Researchers measured Ti (polycrystal, α, for Ni, 1141 K) and found that its diffusion coefficient is 2.1e-08 cm²/s.
Researchers measured La0.6Sr0.4Co0.4Ni0.6O3 (tracer, oxygen-deficient (3-delta), pO2 70 kPa, for O, 1173 K) and found that its diffusion coefficient is 6e-07 cm²/s.